Laboratory data

formula, source, electron affinity [eV]
ZnO (conduction band minimum relative to vacuum), measured, 4.17
"InP (F-43m, zincblende)", measured, 4.37
GaP, measured, 3.61
"Na2KSb (film, approximate, without caesium treatment)", measured, 1
"SiC (6H, 298 K)", measured, 3.9
"InSb (zincblende, 298 K)", measured, 4.59
"Al2O3 (amorphous, film)", measured, 0.8
"Cu2O (Pn-3m, cuprite, approximate, 300 K)", measured, 3.1
InSb, measured, 4.4
"C ((111) face, diamond, bare 2x1 reconstructed surface)", measured, 0.35
"Cu2O (Pn-3m, cuprite, approximate value, 300 K)", measured, 3.1
ZnO (approximate), measured, 4.35
"Kr (solid, from V0 = gap minus photoemission threshold)", measured, 0.3
"SiO2 (amorphous, film, thermal oxide)", measured, 1
SiC, measured, 4
MoS2, measured, 4